Values from experiment

PrB6 (polycrystal, hot-pressed, values corrected to or at zero porosity, 298 K) | experimental | Seebeck coefficient -0.6 μV/K